- Ca2Al2SiO7 (P-421m, melilite, calculated from unit cell): density (measured) 3.006 g/cm³
- NiCl2(NH4Cl)(H2O)6 (given as specific gravity): density (measured) 1.645 g/cm³
- W (initial density of shock-wave sample, highest-density entry): density (measured) 19.24 g/cm³
- Fe2SiO4 (293 K): density (measured) 4.3 g/cm³
- Ag3AsS3 (C2/c, xanthoconite): density (measured) 5.53 g/cm³
- BaPuO3 (cubic): density (measured) 8.52 g/cm³
- Mg2SiO4 (forsterite, theoretical, from X-ray diffraction, 298 K): density (measured) 3.214 g/cm³
- Gd2O2S (ceramic, hexagonal, Pr-doped): density (measured) 7.3 g/cm³
- Al(OH)3: density (measured) 2.47 g/cm³
- RuSb2 (Pnnm, loellingite, 298 K): density (measured) 9.063 g/cm³
- Ni2Si (290 K): density (measured) 7.21 g/cm³
- NiS2 (Pa-3, vaesite, Ni-saturated phase): density (measured) 4.46 g/cm³
- Pb3As4S9 (P-1, baumhauerite): density (measured) 5.329 g/cm³
- TiO2 (I41/amd, anatase, from unit cell): density (measured) 3.895 g/cm³
- PbO (P4/nmm, red, tetragonal): density (measured) 9.13 g/cm³
- K2.4Ga2.4Ge1.6S8 (tetragonal, X-ray density): density (measured) 2.844 g/cm³
- Ca6Al2(SO4)3(OH)12(H2O)26 (ettringite): density (measured) 1.77 g/cm³
- FeNi (tetrataenite): density (measured) 8.28 g/cm³
- CeB6 (cubic): density (measured) 4.79 g/cm³
- NaAlSi3O8 (high albite (analbite)): density (measured) 2.611 g/cm³
- VOSO4(H2O)5 (minasragrite): density (measured) 2.03 g/cm³
- RaBr2 (Pnma, BaBr2 type, orthorhombic): density (measured) 5.93 g/cm³
- C (Fd-3m, diamond, natural diamond): density (measured) 3.515 g/cm³
- Mg(BO2)(OH) (szaibelyite, natural sample, about 1.5% impurities): density (measured) 2.64 g/cm³